Reported measurements

In the laboratory, Sr3V2O7 (polycrystal, tetragonal) shows a unit cell of a = 3.84 Å, c = 20.25 Å.
According to lab measurements, V2O5 has a unit cell of a = 11.51 Å, b = 4.38 Å, c = 3.57 Å.
According to lab measurements, Mn0.96Pt1.04 (P4/mmm, CuAuI type, face-centred tetragonal cell, 298 K) has a unit cell of a = 3.99 Å, c = 3.67 Å.
In the laboratory, RhBiSe (pyrite-type derivative, ordered, 298 K) shows a unit cell of a = 6.28 Å.
In the laboratory, Ni52Mn25Ga23 (I4/mmm, polycrystal, D0_22 tetragonal martensite, 298 K) shows a unit cell of a = 3.89 Å, c = 6.51 Å.
In the laboratory, Ge0.4Na0.6Sb0.6Te1.6 (cubic, metastable, quenched) shows a unit cell of a = 6.22 Å.
In the laboratory, Ti2Ga (P63/mmc, B8_2 (Ni2In type)) shows a unit cell of a = 4.51 Å.
In the laboratory, PbBr2 (orthorhombic) shows a unit cell of a = 9.54 Å, b = 8.05 Å, c = 4.73 Å.